By experiment, one obtains for GaAs (n-type, with Ni) a Schottky barrier for electrons of 0.9 eV.
Measurements on Si ((100) face, n-type Si, polycrystalline silicide, with RhSi) yield a Schottky barrier for electrons of 0.63 eV.